RbHSO4 (Cmme, at 589 nm, orthorhombic, middle principal value) | measured | refractive index 1.473
FeO (at 589 nm, wustite) | measured | refractive index 2.32